Reported measurements

- Nd (double hcp (α), 0 K): Debye temperature (experimental) 159 K
- LiF (fit at T near theta/2, calorimetric): Debye temperature (experimental) 680 K
- Tl (hexagonal, approximate): Debye temperature (experimental) 88 K
- CaF2 (approximate, rounded value): Debye temperature (experimental) 500 K
- Pu (Fddd, powder, γ, diffraction): Debye temperature (experimental) 98 K
- Zn (from specific heat at T near half the Debye temperature, calorimetric): Debye temperature (experimental) 250 K
- Se (amorphous, calorimetric): Debye temperature (experimental) 123 K
- Co (Debye fit where cv is half the Dulong-Petit value, calorimetric): Debye temperature (experimental) 385 K
- C (graphite): Debye temperature (experimental) 800 K
- CdSe (hexagonal): Debye temperature (experimental) 181 K
- K (from heat capacity near half the Debye temperature, calorimetric): Debye temperature (experimental) 100 K
- Sc (low-temperature limit (0 K)): Debye temperature (experimental) 352 K